LaRhSb is a metallic conductor, and has no band gap. TiRh has a band gap of 0 eV. It is a metal.